## ThSiO4(H2O)4 (at 589 nm, hydrothorite, single tabulated index)
Experimental results
refractive index: 1.638